According to lab measurements, CdO (298 K) has a heat capacity of 43 J/(mol K). According to lab measurements, CoS (298 K) has a heat capacity of 47 J/(mol K).